Values from experiment

According to lab measurements, LiTaO3 (at 500 nm, square of index near 500 nm, not long-wavelength limit, in the basal plane) has an electronic permittivity of 4.73.
In the laboratory, GaAs (F-43m, zincblende) shows an electronic permittivity of 10.9.
In the laboratory, HgIn2Te4 (I-42m, defect stannite, along c, 300 K) shows an electronic permittivity of 8.53.
In the laboratory, GaSe (P63/mmc, hexagonal, along c) shows an electronic permittivity of 5.76.
According to lab measurements, NaCl (Fm-3m, rock salt) has an electronic permittivity of 2.35.
According to lab measurements, KI (from n squared) has an electronic permittivity of 2.6.
According to lab measurements, PbSe (cubic, high-frequency limit) has an electronic permittivity of 22.9.
According to lab measurements, Sb2Se3 (along a, 300 K) has an electronic permittivity of 13.7.
According to lab measurements, CsI (Pm-3m, CsCl type) has an electronic permittivity of 3.
In the laboratory, SiC (F-43m, zincblende) shows an electronic permittivity of 6.48.
According to lab measurements, BaF2 has an electronic permittivity of 2.18.
In the laboratory, HgSb4S8 (livingstonite, 295 K) shows an electronic permittivity of 7.
According to lab measurements, Ag3AsS3 (proustite, in the basal plane, 295 K) has an electronic permittivity of 7.45.
In the laboratory, C (Fd-3m, diamond) shows an electronic permittivity of 5.5.
In the laboratory, NaBr (4 K) shows an electronic permittivity of 2.59.
According to lab measurements, CaF2 (Fm-3m, fluorite, 80 K) has an electronic permittivity of 2.047.